Values from experiment

compound	heat capacity (experimental) [J/(mol K)]
Al2O3 (ceramic, representative value for sintered bodies)	86
CaSiO3 (pseudowollastonite, 298 K)	88
K2O2 (298 K)	110
Ni (mean over range, 273 to 373 K)	27
GaP (298 K)	44
Ir (mean over 0 to 100 C, 273 to 373 K)	26
Gd3Sc2Ga3O12 (Ia-3d, garnet)	386
Al (typical value, moderate temperatures)	25